composition & method & Curie temperature [K] \\
\hline
Ni50.6Mn28.1Ga21.3 (polycrystal, annealed microwire, average composition, Mn graded by about 1 at.%) & experiment & 365 \\
Gd5Si2Ge2 & experiment & 276 \\
Y2CrSbO7 & experiment & 15 \\
Ni36Co14Mn40Sn10 (no martensitic transformation) & experiment & 460 \\
La0.7Ca0.3MnO3 (film) & experiment & 240 \\
SrFe3Cr9O19 & experiment & 220 \\
MnSe2 (film, two-dimensional layer, approximate) & experiment & 300 \\
EuFe4Sb12 & experiment & 85 \\
Ni2Mn1.4In0.6 (polycrystal, austenite, austenite phase, transforms to martensite on cooling) & experiment & 323 \\
Er (transition to conical ferromagnetic order) & experiment & 20 \\
SmMn2Ge2 (upper ferromagnetic phase; antiferromagnetic at intermediate temperatures) & experiment & 348 \\
PuPt (Cmcm, CrB type, antiferromagnetic at higher temperature, up to 44 K) & experiment & 19 \\
ErRh4B4 (re-entrant, superconductivity lost below this) & experiment & 0.9 \\
Zn0.5Ni0.5Fe2O4 (Fd-3m, polycrystal, spinel) & experiment & 543 \\
Cr2Te3 (NiAs type with ordered Cr vacancies) & experiment & 180 \\
MnSi (crystalline) & experiment & 30 \\